Reported measurements

compound & method & Curie-Weiss temperature [K] \\
\hline
RbFeCl3 (fit above 105 K, along c) & experiment & -18 \\
Tl2MnF5(H2O) & experiment & -470 \\
PrNi2 (cubic Laves) & experiment & 4 \\
(Nb0.3Mo0.7)0.99Fe0.01 (Im-3m, bcc) & experiment & -4 \\
Sr2CaReO6 (P21/c, double perovskite) & experiment & -443 \\
La0.67Sr0.33Mn0.95Sn0.05O3 (film, on SrTiO3 (100), 500 Oe) & experiment & 284 \\
NdNi2As2 & experiment & -8 \\
NpAs (Fm-3m, NaCl type) & experiment & 190 \\
UGe2 (ZrSi2 type, along c) & experiment & 53 \\
TbCo1.92B2 & experiment & 76 \\
Nd2B5 (monoclinic) & experiment & 14 \\
K3MoCl6 & experiment & -11 \\
Ni50Mn25Ga19Fe6 (microwire, Curie-Weiss fit at 200 Oe) & experiment & 392 \\
Mn0.103Cu0.897 (approximate, spin-glass alloy) & experiment & 6 \\
LaBaCo2O5.5 (ordered oxygen-deficient perovskite, approximate) & experiment & -290 \\
CeMg3 (Fm-3m, BiF3 type, Curie-Weiss fit above 200 K, along [100]) & experiment & -20 \\
CdCr2S4 (Fd-3m, spinel) & experiment & 156 \\
K2MnF5(H2O) (Curie-Weiss fit, high-temperature region) & experiment & -295 \\
Ce2Ir3Sb4 (Pnma, polycrystal, modified Curie-Weiss fit, 0.1 T) & experiment & -24 \\
Tm (along c) & experiment & 41 \\
V2O3 (fit above TN and below 400 K, with constant term, along c) & experiment & -660 \\
CsNiF3 (P63/mmc, 2H, Curie-Weiss fit, 70-300 K) & experiment & 22 \\